Laboratory data

Task: give the experimental result for MnO (manganosite).
Answer: melting point 1781 °C

Q: What melting point has been measured for Al2SiO5 (sillimanite, incongruent)?
A: 1545 °C.

Q: What melting point has been measured for W (cubic)?
A: 3414 °C.

Q: What melting point has been measured for AgGaS2 (I-42d, chalcopyrite)?
A: 1020 °C.

Q: What melting point has been measured for Pt0.95Ir0.05?
A: 1775 °C.

Q: What melting point has been measured for Cu2O (Pn-3m, cubic)?
A: 1236 °C.

Task: give the experimental result for MnBr2 (endotherm under flowing superheated steam, partial hydrolysis possible).
Answer: melting point 678 °C

Q: What melting point has been measured for Zn (bulk)?
A: 420 °C.

Task: give the experimental result for MgO (periclase).
Answer: melting point 2825 °C

Task: give the experimental result for SbCl5.
Answer: melting point 3 °C

Task: give the experimental result for V5Si3 (I4/mcm, D8m, W5Si3 type, assessed value).
Answer: melting point 2010 °C

Q: What melting point has been measured for K2ZrF6 (incongruent)?
A: 591 °C.

Task: give the experimental result for PdAl3 (incongruent).
Answer: melting point 765 °C

Q: What melting point has been measured for AgAuCd2?
A: 650 °C.

Task: give the experimental result for KBH4 (Fm-3m, face-centred cubic).
Answer: melting point 585 °C

Task: give the experimental result for CeBr3.
Answer: melting point 732 °C